Experimental results

Task: give the experimental result for Al2S3.
Answer: band gap 4.1 eV

Task: give the experimental result for PbS (Fm-3m, rock salt, direct, at zone edge along <111>, 77 K).
Answer: band gap 0.31 eV

Task: give the experimental result for GaN (P63mc, wurtzite, direct, 4 K).
Answer: band gap 3.47 eV

Task: give the experimental result for HfO2 (film, 33 nm polycrystalline film on Si, mainly monoclinic with some tetragonal and orthorhombic, XPS O 1s energy loss, 298 K).
Answer: band gap 5.57 eV

Q: What band gap has been measured for ZnSiP2 (I-42d, pseudodirect or indirect, weak, E perpendicular to c, possibly defect-related, absorption, 300 K)?
A: 2.07 eV.

Task: give the experimental result for Cu2ZnGeS4 (Pmn21, wurtz-stannite, direct).
Answer: band gap 2.25 eV

Task: give the experimental result for Al0.35Ga0.15In0.5P (film, indirect, Xc-Γv, PL peak energy, disordered alloy, photoluminescence, 12 K).
Answer: band gap 2.33 eV

Task: give the experimental result for Ga2O3 (probably optical gap).
Answer: band gap 4.6 eV

Task: give the experimental result for CuIn0.85Ga0.15Se2 (chalcopyrite).
Answer: band gap 1.1 eV

Task: give the experimental result for CsBr (mean value).
Answer: band gap 7.5 eV

Task: give the experimental result for SrMg3SiN4 (I41/a, approximate).
Answer: band gap 3.9 eV

Task: give the experimental result for SiC (P63mc, 6H, indirect, 0 K).
Answer: band gap 3.03 eV